When Co95.2Ta3.6Zr1.2 (amorphous, film, approximate) is measured, the saturation magnetisation is 1.5 T.